Laboratory data

composition, source, unit cell
"PtSbBi (Pa-3, pyrite, 298 K)", experimental, a = 6.57 Å
"SiC (β, cubic, 300 K)", experimental, a = 4.36 Å
"AgTaO3 (III, orthorhombic, 293 K)", experimental, "a = 5.58 Å, b = 3.91 Å, c = 5.54 Å"
Pt20Pu31 (I4/mcm), experimental, "a = 11.3 Å, c = 37.39 Å"
"Cu2P4O12 (cyclotetraphosphate, monoclinic C2/c)", experimental, "a = 12.56 Å, b = 8.09 Å, c = 9.57 Å"
VI3 (R-3), experimental, "a = 6.92 Å, c = 19.91 Å"
SmAlO3 (orthorhombic), experimental, "a = 5.29 Å, b = 5.29 Å, c = 7.47 Å"
(NH4)Ga1.95Fe1.05(PO4)3(H2O)2 (monoclinic), experimental, "a = 13.45 Å, b = 10.21 Å, c = 8.9 Å"
"C60 (R-3m, rhombohedral 2D polymer, polymerized at 5 GPa, 500 C)", experimental, "a = 9.18 Å, c = 24.57 Å"
VAl3 (tetragonal), experimental, "a = 5.34 Å, c = 8.32 Å"
Na2GeS3 (monoclinic), experimental, b = 15.23 Å
"K2NaAlF6 (Fm-3m, cubic Fm3m elpasolite)", experimental, a = 8.12 Å
"SrCu3Mn4O12 (Im-3, CaCu3Mn4O12 type)", experimental, a = 7.34 Å
"Ba3.87Sm9.42Ti18O54 (orthorhombic tungsten bronze-type, superlattice cell, c doubled)", experimental, c = 7.64 Å
"InBi (P4/nmm, 351 K)", experimental, "a = 5.05 Å, c = 4.75 Å"
CuGaCl4 (P-42c), experimental, "a = 5.42 Å, c = 10.2 Å"